composition, source, bulk modulus [GPa]
"CaMg(CO3)2 (dolomite, isotropic polycrystal average)", measured, 94.9
KI (6-coordinated), measured, 12.2
RbMnF3 (adiabatic), measured, 67.5
"LuFe2O4 (C2/m, powder, M1 monoclinic C2/m, B0' fixed at 4, 298 K)", measured, 132
"Si (Fd-3m, diamond)", measured, 97.82
"Na (adiabatic, 195 K)", measured, 6.82
"CaMgSi2O6 (C2/c, diopside, isothermal, 298 K)", measured, 118
NaBr (298 K), measured, 19.4
Ba (0 K), measured, 9.3
"Pt (isothermal, 298 K)", measured, 278.3
"Mg3.66Al0.68Si3.66O12 (majorite-pyrope garnet, adiabatic, 298 K)", measured, 172
"CoO (periclase group, adiabatic, from compression data, Birch-Murnaghan fit)", measured, 185
"Fe0.939C0.061 (P63/mmc, hcp, equation-of-state fit extrapolated to zero pressure, pressure derivative fixed at 4.79)", measured, 177.6
"NaAlSi3O8 (albite, K0' = 6)", measured, 54
"NaCl (Fm-3m, B1, Rydberg-Vinet fit, updated ruby pressure scale, 300 K)", measured, 23.4
Cu (291 K), measured, 137.6
"Fe3Al2Si3O12 (almandine, adiabatic)", measured, 178
Al, measured, 77.9
"CaCO3 (calcite, isotropic polycrystalline average)", measured, 70.2
"Fe2O3 (R-3c, polycrystal, hematite, isothermal, 298 K)", measured, 202.7
TiZrInC (MAX 211), measured, 131
"ZnO (P63mc, wurtzite)", measured, 142.6
Ti3GeC2 (MAX phase), measured, 197
"Br2 (solid, pressure derivative assumed 5.2)", measured, 13.3
"CaCO3 (R-3c, calcite, adiabatic)", measured, 70.8
"InAs (from single-crystal elastic constants, 77.4 K)", measured, 61.6
CaCO3, measured, 79.9
"Mg0.9300Li0.0700 (hexagonal, derived from measured stiffnesses, Voigt and Reuss averages equal, 298 K)", measured, 34.6
"TiN (Fm-3m, film, B1, film on MgO substrate, may not reflect bulk value)", measured, 318
"FeS2 (pyrite, derived from measured single-crystal elastic constants)", measured, 143
"ZnO (P63mc, wurtzite)", measured, 139
"ZnS (F-43m, sphalerite, adiabatic, 298 K)", measured, 77.1